Experiment gives SrSe (6-coordinated) a pressure derivative of the bulk modulus of 4.5. Experiment gives BN (hexagonal, isothermal) a pressure derivative of the bulk modulus of 19.5. Experiment gives K (isothermal, 298 K) a pressure derivative of the bulk modulus of 2.99. Experiments find that RbBr (220 K) has a pressure derivative of the bulk modulus of 5.345.